Values from experiment

Nb (for O, 303 to 1773 K) | measured | diffusion prefactor D0 0.042 cm²/s